Values from experiment

Experiment gives EuF2 (Fm-3m, powder, CaF2 type, 303 K) a density of 6.35 g/cm³.
Experiment gives Si (theoretical full density) a density of 2.33 g/cm³.
Experiment gives Y2O3 (Ia-3, bixbyite) a density of 5.04 g/cm³.
Experiments find that LiH (298 K) has a density of 0.769 g/cm³.
Experiment gives Al (technically pure) a density of 2.7 g/cm³.
Experiments find that Ti2S3 has a density of 3.58 g/cm³.
Experiment gives Ag3SI (Pm-3m, β) a density of 6.86 g/cm³.
Experiments find that KAlSi3O8 (amazonite (feldspar)) has a density of 2.56 g/cm³.
Experiment gives Mn3B2O6 (Pnnm, jimboite) a density of 3.98 g/cm³.
Experiment gives ZrSiS (tetragonal, calculated from X-ray cell) a density of 4.96 g/cm³.
Experiments find that TiO2 (powder, anatase, pigment, given as specific gravity) has a density of 3.9 g/cm³.
Experiments find that BaPt(CN)4(H2O)4 has a density of 3.05 g/cm³.
Experiments find that Ce2(SO4)3(H2O)5 (monoclinic) has a density of 3.17 g/cm³.
Experiments find that Cu2(OH)AsO4 (Pnnm, olivenite) has a density of 4.3 g/cm³.
Experiments find that PbZnSiO4 (Pna21, larsenite) has a density of 5.9 g/cm³.
Experiments find that LiAlSiO4 (low eucryptite) has a density of 2.63 g/cm³.